Values from experiment

Experiments find that Fe2O3 (γ, relative to metallic iron, octahedral Fe3+, for Fe, 298 K) has an isomer shift of 0.4 mm/s.

Experiment gives Fe4N (film, γ', relative to pure iron; 21.9 T sextet, for Fe, 298 K) an isomer shift of 0.3 mm/s.

Experiments find that Mg0.85Fe0.15SiO3 (pyroxene, against Fe metal; octahedral Fe2+, 80% of area, for Fe, 77 K) has an isomer shift of 1.28 mm/s.

Experiment gives Al2Te3O9 (against Cu-matrix source at 80 K, for Te, 80 K) an isomer shift of 0.71 mm/s.

Experiment gives NaI (129I, relative to CuI, for I) an isomer shift of -0.05 mm/s.

Experiment gives Ba0.1La0.9CoO3 (relative to Fe; low-spin Fe(III) line, 57Co-doped sample as source, for Fe, 300 K) an isomer shift of 0.31 mm/s.

Experiment gives FeAs2 (loellingite, relative to stainless steel, for Fe, 293 K) an isomer shift of 0.39 mm/s.

Experiments find that Fe3O4 (magnetite, relative to alpha-Fe; sextet with 49.2 T field, for Fe, 300 K) has an isomer shift of 0.27 mm/s.

Experiment gives EuI3 (against Eu2O3, for Eu, 298 K) an isomer shift of -0.06 mm/s.

Experiment gives MgO (dilute 57Fe impurity, high-spin Fe3+, gamma-irradiated, against sodium ferrocyanide at 300 K, for Fe, 300 K) an isomer shift of 0.5 mm/s.

Experiments find that Fe0.55Mn0.362Al0.075C0.01Cu0.003 (polycrystal, fcc austenite, relative to alpha-Fe, mean of hyperfine field distribution, for Fe, 298 K) has an isomer shift of -0.16 mm/s.

Experiments find that Ca (dilute 197Au impurity in the host lattice, against metallic gold, for Au) has an isomer shift of 8.7 mm/s.

Experiments find that ScTe (against ZnTe source, for Te, 77 K) has an isomer shift of 0.4 mm/s.

Experiment gives Pd (dilute Au impurity in host (197Pt-doped), relative to Au metal, for Au, 4.2 K) an isomer shift of 2.4 mm/s.

Experiment gives WS2 (against W metal at 10 K, 100.1 keV transition, for W, 10 K) an isomer shift of 0.054 mm/s.

Experiments find that FeS (troilite, relative to metallic iron, for Fe, 77 K) has an isomer shift of 0.81 mm/s.